YbCl3(H2O)6 (monoclinic) was studied experimentally, and its standard entropy equals 383 J/(mol K).
As measured, CaAl2SiO6 (C2/c, Ca-Tschermak clinopyroxene, 298 K) is found to have a standard entropy of 141 J/(mol K).
NaBO2 (hexagonal, 298 K) was studied experimentally, and its standard entropy equals 74 J/(mol K).
As measured, CaSiO3 (298 K) is found to have a standard entropy of 82 J/(mol K).
HgS (black, 298 K) was studied experimentally, and its standard entropy equals 89 J/(mol K).
BaBr2 (298.15 K) was studied experimentally, and its standard entropy equals 149 J/(mol K).
FeOOH (orthorhombic, 298 K) was studied experimentally, and its standard entropy equals 60 J/(mol K).
As measured, Ta (cubic) is found to have a standard entropy of 42 J/(mol K).
As measured, Li (298 K) is found to have a standard entropy of 29 J/(mol K).
As measured, (ZrO2)0.9030(Y2O3)0.0970 (ceramic, cubic, assuming zero entropy at 0 K, 298.15 K) is found to have a standard entropy of 57 J/(mol K).
Pu2O3 (298.15 K) was studied experimentally, and its standard entropy equals 163 J/(mol K).
As measured, Sn (β (white tin), tetragonal, 298 K) is found to have a standard entropy of 51 J/(mol K).
As measured, Na2SO4 (Fddd, thenardite, 298 K) is found to have a standard entropy of 150 J/(mol K).
RbClO4 (II) was studied experimentally, and its standard entropy equals 161 J/(mol K).
As measured, MgO (298 K) is found to have a standard entropy of 28 J/(mol K).
As measured, Tl (298.15 K) is found to have a standard entropy of 64 J/(mol K).
Mg48Si34O85(OH)62 (antigorite, 298.15 K) was studied experimentally, and its standard entropy equals 3600 J/(mol K).
As measured, FeSi2 (beta-lebanite) is found to have a standard entropy of 56 J/(mol K).
La (hexagonal, 298 K) was studied experimentally, and its standard entropy equals 57 J/(mol K).
As measured, TiS2 (trigonal, 298 K) is found to have a standard entropy of 78 J/(mol K).
Na2Ti3O7 (P21/m, monoclinic, 298.15 K) was studied experimentally, and its standard entropy equals 234 J/(mol K).
Nb2C (β, 298.15 K) was studied experimentally, and its standard entropy equals 64 J/(mol K).
As measured, Ca3Al2O6 (Pm-3m, cubic, E9_1 type, 298 K) is found to have a standard entropy of 205 J/(mol K).
As measured, Tl5Te3 (298 K) is found to have a standard entropy of 459 J/(mol K).